E_g(RhAsSb) = 0.4 eV. Take the band gap of RhSe₂ to be approximately 0.6 eV.